Measured properties

Experiment gives Zr (α, hcp) a Poisson's ratio of 0.33.
Experiment gives Ce a Poisson's ratio of 0.24.
Experiments find that Th (α) has a Poisson's ratio of 0.27.
Experiment gives Mg (hcp) a Poisson's ratio of 0.28.
Experiment gives Ge (Fd-3m, diamond, along [100], 300 K) a Poisson's ratio of 0.27.
Experiment gives RbMnF3 (Pm-3m, cubic perovskite, Hill average of measured single-crystal elastic constants, 300 K) a Poisson's ratio of 0.284.
Experiments find that Gd (α (hcp)) has a Poisson's ratio of 0.259.
Experiment gives AgCl0.787Br0.213 (Fm-3m, rock salt, Hill average of single-crystal constants, 298 K) a Poisson's ratio of 0.409.
Experiments find that SiC (ceramic, α, pressureless-sintered dense commercial ceramic) has a Poisson's ratio of 0.15.
Experiments find that Si (film, polycrystalline (polysilicon)) has a Poisson's ratio of 0.23.
Experiment gives Mg (polycrystal, 293 K) a Poisson's ratio of 0.28.
Experiments find that Si (film, polycrystalline silicon) has a Poisson's ratio of 0.22.
Experiment gives Pr (α) a Poisson's ratio of 0.305.
Experiment gives Pd80P20 (amorphous) a Poisson's ratio of 0.416.
Experiment gives CdS (polycrystal, hexagonal, polycrystal average from single-crystal data, 293 K) a Poisson's ratio of 0.38.
Experiments find that Ni (commercial purity, >99%, 296 K) has a Poisson's ratio of 0.31.
Experiments find that Na (Im-3m, bcc) has a Poisson's ratio of 0.342.
Experiment gives Te a Poisson's ratio of 0.25.
Experiments find that Pt0.798Ir0.202 (298 K) has a Poisson's ratio of 0.368.
Experiment gives LaFe4Sb12 (Im-3, skutterudite, 99% dense, 298 K) a Poisson's ratio of 0.23.
Experiments find that Gd (hcp) has a Poisson's ratio of 0.254.
Experiments find that Si3N4 (ceramic, representative engineering ceramic) has a Poisson's ratio of 0.3.
Experiment gives Ni (polycrystal, fcc) a Poisson's ratio of 0.32.
Experiments find that MgO (298 K) has a Poisson's ratio of 0.18.